Q: What Young's modulus has been measured for SiC (P63mc, 4H, p-type layer, doubly-clamped beams, 298 K)?
A: 480 GPa.

Task: give the experimental result for Al (polycrystal, 99.3% pure, rolled).
Answer: Young's modulus 69.6 GPa

Task: give the experimental result for B4C (whisker, along its axis).
Answer: Young's modulus 480 GPa

Task: give the experimental result for Si3N4 (ceramic, typical value, 298 K).
Answer: Young's modulus 320 GPa

Task: give the experimental result for VC (293 K).
Answer: Young's modulus 421.69 GPa

Task: give the experimental result for BeO (P63mc, ceramic, wurtzite, density 2.7-2.8 g/cm3, not fully dense, 298 K).
Answer: Young's modulus 267.72 GPa

Task: give the experimental result for Ti (in compression).
Answer: Young's modulus 103 GPa

Task: give the experimental result for Cu3Al2 (δ, indentation modulus, assumed Poisson ratio 0.30, diffusion couple layer).
Answer: Young's modulus 174.4 GPa